Experiments find that Pb2Sr2YCu3O8 (powder) has a unit cell of a = 5.393 Å, b = 5.431 Å, c = 15.733 Å.
Experiments find that Np (P4212, β, high-temperature phase) has a unit cell of a = 4.883 Å, c = 3.389 Å.
Experiments find that Pu2O3 (Ia-3, cubic Mn2O3 type) has a unit cell of a = 11.03 Å.
Experiments find that AgNbO3 (orthorhombic Cmcm, 645 K) has a unit cell of a = 7.883 Å, b = 7.89 Å, c = 7.906 Å.
Experiments find that MnNb2Se4 (P6322, powder, Fe1/2NbSe2 type) has a unit cell of c = 13.165 Å.
Experiment gives AuZn (Pm-3m, B2 (CsCl type)) a unit cell of a = 3.146 Å.
Experiment gives K0.5Bi0.5TiO3 (powder, tetragonal perovskite) a unit cell of a = 3.918 Å, c = 4.013 Å.
Experiments find that PtZn2 (ζ, hexagonal) has a unit cell of a = 4.11 Å, c = 2.74 Å.
Experiments find that Al(OH)3 (gibbsite, triclinic) has a unit cell of a = 17.33 Å, b = 10.08 Å, c = 9.73 Å.
Experiments find that MgAl0.12Mn1.88O4 (tetragonal spinel) has a unit cell of a = 8.11 Å, c = 8.94 Å.
Experiment gives TlVO3 (orthorhombic, KVO3 type) a unit cell of a = 5.16 Å, b = 11.22 Å, c = 5.73 Å.
Experiments find that CoO (298 K) has a unit cell of a = 4.26 Å.
Experiments find that Ti3B4 (Ta3B4 type) has a unit cell of a = 3.259 Å, b = 13.73 Å, c = 3.042 Å.
Experiments find that PbTiO3 (tetragonal perovskite type) has a unit cell of a = 3.896 Å, c = 4.136 Å.
Experiments find that Sb2O3 (senarmontite, arsenic trioxide type) has a unit cell of a = 11.152 Å.
Experiment gives AgHgSI (high-temperature modification, orthorhombic) a unit cell of c = 7.075 Å.